{"formula": "ZrC (Fm-3m, NaCl type)", "source": "measured", "Vickers hardness [kgf/mm²]": 2830}